Measured properties

[measured] Te (298 K): Grüneisen parameter = 0.92
[measured] CaO: Grüneisen parameter = 1.19
[measured] CsCl (CsCl type, 270 K): Grüneisen parameter = 2.06
[measured] BaF2: Grüneisen parameter = 1.8
[measured] Be: Grüneisen parameter = 1.16
[measured] Ag (lattice part, limit T near 0 K, as -dlnTheta0/dlnV): Grüneisen parameter = 2.2
[measured] CsCl (CsCl type, 200 K): Grüneisen parameter = 2.1
[measured] CsCl (CsCl type, 80 K): Grüneisen parameter = 2.1
[measured] Sb (trigonal, 298 K): Grüneisen parameter = 0.92
[measured] KCl (Fm-3m, NaCl structure, 298 K): Grüneisen parameter = 1.49
[measured] CsBr (at normal volume (V/V0 = 1)): Grüneisen parameter = 1.93
[measured] SrO (Fm-3m, rock salt, thermodynamic, from expansion, bulk modulus and heat capacity, 298 K): Grüneisen parameter = 1.694
[measured] Cu (Fm-3m, fcc): Grüneisen parameter = 2.14
[measured] C (Fd-3m, diamond): Grüneisen parameter = 0.9
[measured] Ag (fcc, from expansion, compressibility and heat capacity, 298 K): Grüneisen parameter = 2.4
[measured] W: Grüneisen parameter = 1.6
[measured] Cr (bcc): Grüneisen parameter = 1.5
[measured] CsI (CsCl type, 80 K): Grüneisen parameter = 2
[measured] Na (bcc): Grüneisen parameter = 1.49
[measured] Mg2SiO4 (1200 K): Grüneisen parameter = 1.15
[measured] NaCl (Fm-3m, rock-salt, thermodynamic, from thermal expansion, compressibility and specific heat): Grüneisen parameter = 1.64
[measured] Ca3Al2(SiO4)3 (Ia-3d, grossular garnet, 1000 K): Grüneisen parameter = 1.18
[measured] Mo: Grüneisen parameter = 1.6
[measured] CaTiO3 (orthorhombic perovskite, 293 K): Grüneisen parameter = 1.7